## Pb (enthalpy of atomization at 298.15 K, 298.15 K)
Experimental results
cohesive energy: 195 kJ/mol

## B (standard enthalpy of atomisation, not 0 K energy)
Experimental results
cohesive energy: 560 kJ/mol

## Ba (standard enthalpy of atomisation from the element's standard state, not 0 K energy)
Experimental results
cohesive energy: 179 kJ/mol

## P (atomisation enthalpy at 25 C, 298 K)
Experimental results
cohesive energy: 316.7 kJ/mol

## K (sublimation energy at 25 C, 298 K)
Experimental results
cohesive energy: 90 kJ/mol

## MgSO4 (atomisation enthalpy at 298 K, 298.15 K)
Experimental results
cohesive energy: 2708.1 kJ/mol

## Na (bcc)
Experimental results
cohesive energy: 107 kJ/mol

## Tm (heat of atomisation)
Experimental results
cohesive energy: 232 kJ/mol

## Mg
Experimental results
cohesive energy: 148.5 kJ/mol

## Cs (enthalpy of atomization at 298.15 K, 298.15 K)
Experimental results
cohesive energy: 76.1 kJ/mol

## Ba (sublimation enthalpy at 298 K, 298 K)
Experimental results
cohesive energy: 179.1 kJ/mol

## Os (standard enthalpy of atomisation from the element's standard state, not 0 K energy)
Experimental results
cohesive energy: 790 kJ/mol

## Re (enthalpy of atomization at 298 K, from standard state, 298 K)
Experimental results
cohesive energy: 774 kJ/mol

## Eu (enthalpy of atomization from standard state, 298 K)
Experimental results
cohesive energy: 178 kJ/mol

## Hg (solid, sublimation enthalpy at melting point, not 0 K, 234.288 K)
Experimental results
cohesive energy: 64.178 kJ/mol

## Al (atomization enthalpy at 298 K, 298 K)
Experimental results
cohesive energy: 326 kJ/mol